Values from experiment

FeNb2O6 (ferrocolumbite, tantalite type) was studied experimentally, and its unit cell equals a = 5.73 Å, b = 14.24 Å, c = 5.08 Å. K0.05MoO2 (polycrystal, monoclinic MoO2 type, nominal K content, oxygen-deficient (delta unspecified)) was studied experimentally, and its unit cell equals a = 5.6 Å, b = 4.85 Å, c = 5.619 Å. As measured, Tb31(Fe4B4)27 (P42/n, Tb31(Fe4B4)27 type) is found to have a unit cell of a = 7.049 Å, c = 105.81 Å. As measured, TiSe2 (P-3m1, CdI2 type) is found to have a unit cell of c = 6.004 Å. LuH2.9 (hexagonal) was studied experimentally, and its unit cell equals c = 6.434 Å. Ca(OH)2 (given as in-layer Ca-Ca distance) was studied experimentally, and its unit cell equals a = 3.58 Å. CdAl2S4 (I-4) was studied experimentally, and its unit cell equals a = 5.56 Å, c = 10.3 Å. InSbSe3 (α, orthorhombic) was studied experimentally, and its unit cell equals c = 3.96 Å. Ti2Be17 (P63/mmc, β, Th2Ni17 type) was studied experimentally, and its unit cell equals c = 7.26 Å. HfO2 (tetragonal) was studied experimentally, and its unit cell equals a = 5.14 Å. CaTiOSiO4 (titanite) was studied experimentally, and its unit cell equals a = 6.55 Å, b = 8.7 Å, c = 7.43 Å. As measured, Ag3AsS3 (R3c, proustite) is found to have a unit cell of a = 10.74 Å.